Values from experiment

- KNbO3 (orthorhombic): ferroelectric Curie temperature (experimental) 691 K
- Pb5W3O9F10 (I4): ferroelectric Curie temperature (experimental) 785 K
- K0.95Li0.05Ta0.56Nb0.44O3 (cooling run, unpoled): ferroelectric Curie temperature (experimental) 325 K
- KNbO3: ferroelectric Curie temperature (experimental) 712 K
- NaNbO3 (ferroelectric R3c to antiferroelectric Pbma): ferroelectric Curie temperature (experimental) 73 K
- Rb3MoO3F3: ferroelectric Curie temperature (experimental) 538 K
- Ag0.88Li0.12TaO3 (ceramic): ferroelectric Curie temperature (experimental) 258 K
- Pb0.964Ge0.036Te (1.2e+18 carriers per cm³, p-type, from soft-mode frequency, cubic to rhombohedral): ferroelectric Curie temperature (experimental) 100 K
- Ba3CuNb2O9 (ceramic, tetragonal): ferroelectric Curie temperature (experimental) 653 K
- TbMnO3 (orthorhombic perovskite, approximate, onset of cycloidal spin order): ferroelectric Curie temperature (experimental) 28 K
- Bi6Ti3Fe2O18: ferroelectric Curie temperature (experimental) 1083 K
- PbSc0.5Ta0.5O3 (ceramic, about 85% Sc/Ta ordering, first-order, on heating): ferroelectric Curie temperature (experimental) 299 K
- LiNbO3 (stoichiometric composition): ferroelectric Curie temperature (experimental) 1475 K
- RbH3(SeO3)2 (improper ferroelectric): ferroelectric Curie temperature (experimental) 153 K
- Pb(Mn0.0667Nb0.1333Zr0.416Ti0.384)O3 (film, perovskite, sputtered 0.3 um film): ferroelectric Curie temperature (experimental) 544 K
- CsH2AsO4: ferroelectric Curie temperature (experimental) 145.4 K